| compound | refractive index, lab-measured |
|---|---|
| CsYbF4 (at 589 nm, Np' of crystal grains, may not be principal index, least principal value) | 1.4 |
| NH4MgPO4(H2O)6 (at 589 nm, least principal value) | 1.5 |
| CaNd2Si2O8 (at 589 nm, hexagonal, along c) | 1.9 |
| CsI (at 1693.2 nm) | 1.7 |
| BaMgF4 (at 1060 nm, along b) | 1.4 |
| MgSO4(H2O)3 (at 589 nm, middle principal value) | 1.5 |
| Zn2AsO4(OH) (at 589 nm, adamite, least principal value) | 1.7 |
| BaF2 (at 220 nm) | 1.5 |